[lab-measured] Fe: heat of fusion = 15 kJ/mol
[lab-measured] Na2Si2O5: heat of fusion = 35 kJ/mol
[lab-measured] ZnBr2 (I41/acd): heat of fusion = 16 kJ/mol
[lab-measured] Ir: heat of fusion = 41 kJ/mol
[lab-measured] HgI2 (yellow): heat of fusion = 19 kJ/mol
[lab-measured] SbBr3: heat of fusion = 15 kJ/mol
[lab-measured] CaI2 (hexagonal): heat of fusion = 42 kJ/mol
[lab-measured] H2 (solid, tritium, T2, room-temperature ortho-para mixture): heat of fusion = 0.25 kJ/mol
[lab-measured] B: heat of fusion = 50 kJ/mol
[lab-measured] Ca2Al2SiO7: heat of fusion = 156 kJ/mol
[lab-measured] SnI4 (cubic): heat of fusion = 19 kJ/mol
[lab-measured] N2H5Cl (cubic): heat of fusion = 15 kJ/mol
[lab-measured] Ni3S2: heat of fusion = 20 kJ/mol
[lab-measured] N2H4 (solid): heat of fusion = 13 kJ/mol
[lab-measured] MgF2: heat of fusion = 58 kJ/mol
[lab-measured] Nb2O5 (α): heat of fusion = 104 kJ/mol
[lab-measured] Ga2O3: heat of fusion = 92 kJ/mol
[lab-measured] UO2 (Fm-3m, fluorite): heat of fusion = 78 kJ/mol
[lab-measured] Pb2SiO4: heat of fusion = 51 kJ/mol
[lab-measured] Rb3LaI6: heat of fusion = 32 kJ/mol
[lab-measured] WOF4: heat of fusion = 7.8 kJ/mol
[lab-measured] (PNF2)3: heat of fusion = 22 kJ/mol
[lab-measured] MgBr2: heat of fusion = 39 kJ/mol
[lab-measured] Au (Fm-3m, A1): heat of fusion = 12 kJ/mol
[lab-measured] Bi2Te3 (R-3m): heat of fusion = 120 kJ/mol
[lab-measured] NaBr (Fm-3m, B1): heat of fusion = 26 kJ/mol
[lab-measured] LiH: heat of fusion = 23 kJ/mol
[lab-measured] Tb (cubic): heat of fusion = 11 kJ/mol
[lab-measured] Na2S2O7: heat of fusion = 42 kJ/mol
[lab-measured] TlBr: heat of fusion = 17 kJ/mol
[lab-measured] Ca2B2O5 (β): heat of fusion = 101 kJ/mol
[lab-measured] CaB2O4: heat of fusion = 74 kJ/mol